{"formula": "Al2MnO4 (Fd-3m, spinel)", "source": "measured", "unit cell": "a = 8.28 Å"}
{"formula": "Ga3.64Ni2.36Sc (1/1 approximant, Tsai-type)", "source": "measured", "unit cell": "a = 13.44 Å"}
{"formula": "Gd(OH)3 (hexagonal)", "source": "measured", "unit cell": "a = 6.3 Å, c = 3.61 Å"}
{"formula": "NiPb (P63/mmc, NiAs type, 298 K)", "source": "measured", "unit cell": "a = 4.15 Å, c = 5.28 Å"}
{"formula": "CaWO4 (I41/a, powder, scheelite, 303 K)", "source": "measured", "unit cell": "a = 5.244 Å, c = 11.375 Å"}
{"formula": "O2 (γ)", "source": "measured", "unit cell": "a = 6.83 Å"}
{"formula": "Ba1.6Ca0.4TiSi2O8 (P4bm, ceramic, fresnoite, 298 K)", "source": "measured", "unit cell": "a = 8.5 Å, c = 5.206 Å"}
{"formula": "NaUO2VO4(H2O)3 (powder, strelkinite)", "source": "measured", "unit cell": "a = 10.64 Å, b = 8.36 Å, c = 32.72 Å"}
{"formula": "Fe3C (cementite)", "source": "measured", "unit cell": "a = 5.091 Å, b = 6.743 Å, c = 4.526 Å"}
{"formula": "Al2SiO5 (kyanite, 673 K)", "source": "measured", "unit cell": "a = 7.142 Å, b = 7.872 Å, c = 5.597 Å"}
{"formula": "Be3Al2(SiO3)6 (S3_1)", "source": "measured", "unit cell": "a = 9.22 Å, c = 9.22 Å"}
{"formula": "Ni2FeS4 (Fd-3m, spinel)", "source": "measured", "unit cell": "a = 9.445 Å"}
{"formula": "Pu (α, monoclinic, 294 K)", "source": "measured", "unit cell": "a = 6.183 Å, b = 4.822 Å, c = 10.963 Å"}
{"formula": "CaAl2Si2O8(H2O)4 (gismondine, orthorhombic cell)", "source": "measured", "unit cell": "a = 13.71 Å, b = 14.31 Å, c = 10.62 Å"}
{"formula": "NaAlSi3O8 (low albite)", "source": "measured", "unit cell": "a = 8.134 Å"}
{"formula": "CePO4(H2O) (P6222, rhabdophane)", "source": "measured", "unit cell": "a = 7.055 Å, c = 6.439 Å"}
{"formula": "Gd0.7Pr0.3Co5 (P6/mmm, polycrystal, CaCu5 type)", "source": "measured", "unit cell": "a = 4.985 Å, c = 3.969 Å"}
{"formula": "MgLiAs (ordered antifluorite type)", "source": "measured", "unit cell": "a = 6.21 Å"}
{"formula": "LaTe2 (P4/nmm, Cu2Sb type)", "source": "measured", "unit cell": "a = 4.507 Å, c = 9.128 Å"}
{"formula": "Nb3Rh0.98Au0.02 (Pm-3n, Cr3Si type)", "source": "measured", "unit cell": "a = 5.133 Å"}
{"formula": "EuAl2Se4 (orthorhombic, subcell)", "source": "measured", "unit cell": "a = 10.73 Å, b = 10.82 Å, c = 6.289 Å"}
{"formula": "Pu2S3 (Ce2S3 type)", "source": "measured", "unit cell": "a = 3.92 Å, b = 7.37 Å, c = 15.65 Å"}
{"formula": "Sr(NH2BH3)2 (monoclinic)", "source": "measured", "unit cell": "a = 8.166 Å, b = 5.097 Å, c = 6.726 Å"}
{"formula": "CeS (Fm-3m, B1)", "source": "measured", "unit cell": "a = 5.776 Å"}